MgYb2S4 has a bandgap of 2.5 eV. Li2BaGeS4 is a wide-gap material whose bandgap is 3.66 eV.